[measured] SiC (P63mc, 4H, uppermost valence band, along c): hole mass = 1.75 m_e
[measured] Sb2Te3 (R-3m, lower valence band, pocket principal axis m1): hole mass = 0.034 m_e
[measured] GaAs (F-43m, zincblende, heavy holes, 300 K): hole mass = 0.5 m_e
[measured] PbSe (band curvature, longitudinal, 298 K): hole mass = 0.095 m_e
[measured] AlSb (band curvature, heavy holes, 298 K): hole mass = 0.4 m_e
[measured] CdS (in the basal plane): hole mass = 0.7 m_e
[measured] InAs (average over warped surface, heavy holes): hole mass = 0.41 m_e
[measured] GaAs (p-type, cyclotron mass, B along [100], heavy holes, 77 K): hole mass = 0.465 m_e